Measured properties

Q: What nanoindentation hardness has been measured for Al2O3 (amorphous, film, 70 nm film on Si, 40 nm depth)?
A: 13.1 GPa.

Q: What nanoindentation hardness has been measured for Si (N-doped Czochralski, Lo-Hi annealed, wafer bulk with oxygen precipitates, 400 uN load)?
A: 12.3 GPa.

Q: What nanoindentation hardness has been measured for SiO2 (quartz, impurity grains embedded in geopolymer matrix, 298 K)?
A: 15 GPa.

Task: give the experimental result for Ta2O5 (film, thin coating, possible substrate influence).
Answer: nanoindentation hardness 8.4 GPa

Q: What nanoindentation hardness has been measured for TiO2 (I41/amd, film, anatase, 500 nm film on Si, filtered arc deposition at zero bias, 2 mN load)?
A: 11.6 GPa.

Task: give the experimental result for Fe6NiCoSiCrAlTi (film, bcc, laser clad coating).
Answer: nanoindentation hardness 7.7 GPa

Task: give the experimental result for Ge (30 mN load).
Answer: nanoindentation hardness 10.7 GPa

Q: What nanoindentation hardness has been measured for Cu3Al2 (polycrystal, δ, 500 mN load)?
A: 7.41 GPa.

Task: give the experimental result for Mo2N (film, fcc, sputtered film about 2 um thick).
Answer: nanoindentation hardness 25.36 GPa

Q: What nanoindentation hardness has been measured for SiO2 (amorphous, film, PECVD, at 50 nm indentation depth, 298 K)?
A: 9.5 GPa.